Laboratory data

TiO2 (film, anatase, Tauc plot, fibrous layer on Ti, diffuse reflectance) by measurement -> optical gap 3.2 eV
GeSe2 (amorphous, film, evaporated, as-deposited, Tauc plot) by measurement -> optical gap 2.07 eV
ZrScMo2VO12 (Pbcn, orthorhombic, approximate, lower of two absorption gaps reported, UV-vis absorption, 298 K) by measurement -> optical gap 2.07 eV
HfSiO4 (amorphous, film, sputtered from silicate target without bias, composition approximate) by measurement -> optical gap 5.92 eV
AgNbO3 by measurement -> optical gap 2.8 eV
B (R-3m, polycrystal, beta-rhombohedral, quasi-polycrystal, from maximum slope, photoconductivity edge) by measurement -> optical gap 1.6 eV
Ag8GeTe6 (absorption edge, 293 K) by measurement -> optical gap 0.43 eV
BN (film, hexagonal, excitonic absorption edge, optical absorption Tauc plot) by measurement -> optical gap 5.8 eV
CuInS2 (bulk absorption edge) by measurement -> optical gap 1.55 eV
Bi2.55La0.45TiNbO9 (film) by measurement -> optical gap 3.44 eV
ZnO (film, chemical bath deposited, annealed at 600 °C, UV-Vis spectroscopy) by measurement -> optical gap 3.21 eV
NiS2 (298 K) by measurement -> optical gap 0.27 eV
EuS (absorption edge) by measurement -> optical gap 1.65 eV
Cu2BaSnS4 (film, trigonal, approximate value, as-grown film with minor secondary phases, UV-Vis Tauc plot) by measurement -> optical gap 1.8 eV
CdS (film, direct, as deposited, chemical bath pH 9, optical transmission) by measurement -> optical gap 2.5 eV
NiO (film, sputtered at 10.7% O2, annealed in oxygen at 600 C, optical transmission) by measurement -> optical gap 3.9 eV
ZnO (film, Al-doped, sputtered in Ar with 9.36% O2, Tauc plot) by measurement -> optical gap 3.17 eV
As2Se1.2Te1.8 (amorphous, absorption band edge) by measurement -> optical gap 0.9 eV
Al2O3 (R-3c, corundum, o-ray, in the basal plane) by measurement -> optical gap 8.8 eV
CdO (approximate value) by measurement -> optical gap 2.3 eV
MnTe (hexagonal, optical absorption, 80 K) by measurement -> optical gap 1.35 eV
TiO2 (film, ultrathin ALD film, about 7 nm, optical absorption) by measurement -> optical gap 3.1 eV
SiO2 (quartz, absorption edge before neutron irradiation, optical absorption) by measurement -> optical gap 8.5 eV
Ag2SnSe3 (optical) by measurement -> optical gap 0.81 eV